Al0.2Ga0.8Sb
Band-gap energy: 0.94 eV

RbSb
Band-gap energy: 0.88 eV

SbI₃(S₈)₃
Band-gap energy: 2.52 eV

palladium diantimonide
Band-gap energy: 0 eV